formula	optical gap (measured) [eV]
Fe18Ti22O71	2.6
BiSI (film, orthorhombic, optical absorption spectrum)	1.61
SiC (β, excitation (exciton) gap, 4.2 K)	2.39
C (amorphous, film, ta-C (diamond-like carbon), from (αhν)^2 plot, hydrogen-free, 100 nm film on glass, Tauc plot)	2.4
Si0.82H0.18 (amorphous, film, a-Si:H, hydrogenated, 18 at.% H, deposited at room temperature)	1.81
Bi2Te1.8Se1.2 (film, 1.1e+19 carriers per cm³, n-type, absorption edge not corrected for Burstein-Moss shift, FTIR transmission, 298 K)	0.32
SiC (21R, excitonic gap)	2.92
CdGeAs2 (amorphous, Tauc extrapolation, quadratic law, optical absorption, 298 K)	0.71
SmFeO3	2.06
Li2GeO3 (approximate value, photoluminescence)	6.0
Zn2TiO4 (powder, cubic inverse spinel, direct Tauc plot, phase assigned within multiphase powder, diffuse reflectance Tauc plot)	3.44
ZnO (film, wurtzite, direct, MOCVD film on sapphire, transmittance)	3.34
CdO (film, direct, chemical bath deposited, sample X)	2.02
CdS (film, direct, chemical bath deposited at 70 C, UV-vis Tauc plot)	2.4
ZnS (film, cubic, direct; Zn-rich film, substrate at 400 K, Tauc plot, 298 K)	3.43
SnO2 (film, undoped, direct transition, optical absorption)	4.11
ZnO (film, hexagonal, nanostructured film by spray pyrolysis)	3.26
Ti0.94Co0.06O2 (film, sol-gel film on glass annealed at 500 C, mixed anatase and brookite, UV-visible-NIR spectroscopy)	2.96
ZnO (P63mc, film, wurtzite, RF magnetron sputtered on soda lime glass)	3.25
NiO (mostly optical values, may exceed electronic gap)	4.2
Si (Fd-3m, diamond, absorption edge)	1.11
PbI2 (film, absorption edge, deposited in mesoporous TiO2, UV-vis absorption, 298 K)	2.4
CuInSe2	0.95
CuGaSe2 (I-42d, film, chalcopyrite, direct, electrodeposited, annealed at 520 C, optical absorption Tauc plot)	1.65
TiO1.76C0.24 (I41/amd, film, anatase, indirect Tauc plot, porous micro-arc oxidation film, some residual TiC, diffuse reflectance)	2.77
Tl2Mn2O7 (Fd-3m, pyrochlore, onset of optical conductivity, with absorption tail below, reflectance, 295 K)	1.6
CsTlCl3 (perovskite, approximate value)	2.5
C70 (fullerite, optical absorption cut-off)	1.7
Ba3Ta5O14N (powder, indirect transition, diffuse reflectance Tauc plot)	2.8
(In0.36Ga0.64)2O3 (film, 2.5e+19 carriers per cm³, co-sputtered, n-type)	4.02
ZnIn2Se4 (I-4, absorption edge)	1.8
V2O5 (film, direct allowed fit, RF sputtered, Tauc plot)	2.89